{"formula": "C (Fd-3m, diamond, theoretical (X-ray) density)", "source": "lab-measured", "density [g/cm³]": 3.5}
{"formula": "Ge (298 K)", "source": "lab-measured", "density [g/cm³]": 5.3}
{"formula": "CaMgSiO4 (Pnma, olivine)", "source": "lab-measured", "density [g/cm³]": 3}
{"formula": "HfP", "source": "lab-measured", "density [g/cm³]": 9.7}